Researchers measured Ge (dilute Au impurity in host (197Pt-doped), relative to Au metal, for Au, 4.2 K) and found that its isomer shift is 4.5 mm/s.
When Li0.61Ti0.29Fe2.07O4 (powder, spinel, relative to alpha-Fe at 298 K, tetrahedral A site, for Fe, 77 K) is measured, the isomer shift is 0.32 mm/s.
Researchers measured Fe7Pr (relative to sodium nitroprusside, for Fe, 270 K) and found that its isomer shift is 0.2 mm/s.
When Fe (dilute 197Au impurity in the host lattice, against metallic gold, for Au) is measured, the isomer shift is 5.8 mm/s.
When AuCl (relative to 197Pt/Pt source, for Au, 4.2 K) is measured, the isomer shift is -1.2 mm/s.
Researchers measured Sn (β, relative to Ni21Sn2B6 source, source also cooled, for Sn, 80 K) and found that its isomer shift is 1.1 mm/s.
When CaLaBaCu2.88Fe0.12O7 (P4/mmm, relative to metallic Fe at RT; doublet B, Fe at Cu(1) site, fivefold pyramidal oxygen coordination, for Fe, 298 K) is measured, the isomer shift is 0.06 mm/s.
When FeOOH (lepidocrocite, against alpha-Fe, for Fe, 298 K) is measured, the isomer shift is 0.38 mm/s.
Researchers measured ZnFe2O4 (Fd-3m, spinel, relative to metallic Fe; paramagnetic, stoichiometric, for Fe) and found that its isomer shift is 0.36 mm/s.
Researchers measured Ca2Al2.2Fe0.8Si3O12(OH) (epidote, relative to Fe; octahedral Fe3+, area fraction 0.08, for Fe, 298 K) and found that its isomer shift is 0.3 mm/s.
Researchers measured Cu8.9Ag2Fe1.1Sb4S12.8 (tetrahedrite, centre shift vs Fe, three-coordinated Fe3+, for Fe, 298 K) and found that its isomer shift is 0.37 mm/s.
Researchers measured FeCO3 (R-3c, siderite, relative to metallic Fe, approximate, for Fe, 298 K) and found that its isomer shift is 1.2 mm/s.
When EuMoO4 (151Eu, Eu2+, against Eu2O3, for Eu, 298 K) is measured, the isomer shift is -14 mm/s.
When (Ca0.98Na0.03)(Mg0.68Al0.16Fe0.10Ti0.04)(Si1.77Al0.23)O6 (C2/c, powder, diopside, Fe2+, against alpha-Fe, for Fe, 125 K) is measured, the isomer shift is 1.3 mm/s.
Researchers measured MnFeF5(H2O)2 (powder, inverse weberite, Fe3+ site, relative to metallic iron at 300 K, for Fe) and found that its isomer shift is 0.45 mm/s.
When Fe0.861Mn0.139 (polycrystal, bcc, relative to alpha-Fe; Fe with 0 Mn nearest neighbours, for Fe, 298 K) is measured, the isomer shift is 0.009 mm/s.
When Fe5C2 (χ (Hägg carbide), relative to Fe; site with 222 kOe field, for Fe) is measured, the isomer shift is 0.35 mm/s.
When FeOOH (Pnma, goethite, relative to alpha-Fe, natural iron ore, for Fe, 80 K) is measured, the isomer shift is 0.46 mm/s.
Researchers measured YCa2Sn2Fe3O12 (garnet, against SnO2; octahedral Sn4+, for Sn, 298 K) and found that its isomer shift is 0.07 mm/s.
Researchers measured SrFeO3 (cubic perovskite, relative to Cu, for Fe, 298 K) and found that its isomer shift is -0.17 mm/s.
When KAu(CN)2I2 (relative to 197Pt/Pt source, liquid helium temperature, for Au) is measured, the isomer shift is 2.8 mm/s.
When Ce5Fe2B6 (vs alpha-Fe, Fe1 6c site, for Fe, 80 K) is measured, the isomer shift is 0.61 mm/s.
When EuOF (powder, vs EuF3, for Eu, 298 K) is measured, the isomer shift is 0.17 mm/s.
Researchers measured Fe(OH)2 (vs alpha-Fe; dispersed on carbon electrode in 4 M KOH at -1.1 V, for Fe) and found that its isomer shift is 1.1 mm/s.
When Fe2.75Cr0.25Al0.5Si0.5 (relative to alpha-Fe; Fe with 2 Fe nearest neighbours, for Fe, 298 K) is measured, the isomer shift is 0.15 mm/s.
Researchers measured KAl3Si3O10(OH)2 (muscovite, relative to Fe metal; Fe2+ impurity, second doublet, typical value, for Fe, 298 K) and found that its isomer shift is 1.1 mm/s.
Researchers measured Eu2TiO4 (relative to Sm2O3, for Eu) and found that its isomer shift is -13 mm/s.
Researchers measured FeOOH (goethite (α), relative to metallic iron, for Fe, 298 K) and found that its isomer shift is 0.35 mm/s.
When CaF2 (against TmAl2, 170Yb, dilute Yb3+ impurity, for Yb, 4.2 K) is measured, the isomer shift is 0.08 mm/s.
When Gd2Fe14B (4f site, center shift against 155Eu in Pd source, for Gd, 100 K) is measured, the isomer shift is 0.23 mm/s.
When AuMg (relative to Au in Pt (197Au, 77 keV), for Au) is measured, the isomer shift is 3.7 mm/s.
Researchers measured Fe2P2O7 (powder, against alpha-Fe; Fe2+ site 1 (73% area), for Fe, 295 K) and found that its isomer shift is 1.2 mm/s.